{"formula": "Gd2(MoO4)3 (tetragonal, phase stable above 857 C)", "source": "measured", "unit cell": "a = 7.39 Å, c = 10.67 Å"}
{"formula": "W18O49 (γ)", "source": "measured", "unit cell": "a = 18.32 Å, b = 3.79 Å, c = 14.04 Å"}
{"formula": "PbSb2S4 (zinkenite, F5_6 orthorhombic)", "source": "measured", "unit cell": "a = 12.29 Å, b = 13.6 Å, c = 8.66 Å"}
{"formula": "Hg5Ga2Te8 (F-43m, ordered vacancy, 300 K)", "source": "measured", "unit cell": "a = 12.472 Å"}
{"formula": "Al45Cu65Y10 (I41/amd, BaCd11 type)", "source": "measured", "unit cell": "a = 10.277 Å, c = 6.584 Å"}
{"formula": "Cu2ZnSnS4 (tetragonal)", "source": "measured", "unit cell": "c = 10.819 Å"}
{"formula": "Xe2SO3F3AsF6 (P21/n setting)", "source": "measured", "unit cell": "a = 11.178 Å, b = 8.718 Å, c = 11.687 Å"}
{"formula": "KCrO3Cl (powder)", "source": "measured", "unit cell": "a = 7.79 Å, b = 7.5 Å, c = 7.8 Å"}
{"formula": "Sr(SnCl3)2(H2O)5", "source": "measured", "unit cell": "a = 14.945 Å, b = 12.006 Å, c = 9.1 Å"}
{"formula": "Tl0.5Pb0.5Sr2CuO5 (P4/mmm, polycrystal, 1201, metallic sample, 850 C in air, quenched, oxygen nonstoichiometric)", "source": "measured", "unit cell": "a = 3.734 Å, c = 9.014 Å"}
{"formula": "Na2SnSe3 (orthorhombic)", "source": "measured", "unit cell": "c = 12.51 Å"}
{"formula": "GdNi2B2C (I4/mmm, 298 K)", "source": "measured", "unit cell": "a = 3.588 Å, c = 10.392 Å"}
{"formula": "YTiO3 (powder, orthorhombic perovskite, 298 K)", "source": "measured", "unit cell": "a = 5.34 Å, b = 5.69 Å, c = 7.611 Å"}
{"formula": "LaCo4Sb10.3Sn1.7 (Im-3, filled skutterudite)", "source": "measured", "unit cell": "a = 9.084 Å"}
{"formula": "LaMnO3 (O'-type orthorhombic perovskite)", "source": "measured", "unit cell": "a = 5.54 Å, b = 5.75 Å, c = 7.7 Å"}
{"formula": "TmVO3 (orthorhombic perovskite, Pbnm, 298 K)", "source": "measured", "unit cell": "a = 5.244 Å, b = 5.582 Å, c = 7.548 Å"}
{"formula": "CeRh2Ge2 (I4/mmm, CeAl2Ga2 type)", "source": "measured", "unit cell": "a = 4.16 Å, c = 10.438 Å"}
{"formula": "Lu (P63/mmc, hcp, along a)", "source": "measured", "unit cell": "a = 3.505 Å"}
{"formula": "Mn2.7Mg0.1Al0.2O4 (I41/amd, tetragonal spinel)", "source": "measured", "unit cell": "c = 9.33 Å"}
{"formula": "V2F5 (powder, tetragonal, rutile-related cell, 298 K)", "source": "measured", "unit cell": "a = 4.77 Å, c = 3.2 Å"}
{"formula": "(H3O)2SO4 (83 K)", "source": "measured", "unit cell": "a = 13.008 Å, b = 7.979 Å, c = 14.881 Å"}
{"formula": "Hg3CrO4S2 (edoylerite, monoclinic)", "source": "measured", "unit cell": "b = 14.819 Å"}
{"formula": "FeTiNdO5 (powder, HoMn2O5 type)", "source": "measured", "unit cell": "a = 7.54 Å, b = 8.71 Å, c = 5.85 Å"}
{"formula": "CaMoO3 (monoclinic perovskite)", "source": "measured", "unit cell": "a = 7.8 Å, b = 7.77 Å, c = 7.8 Å"}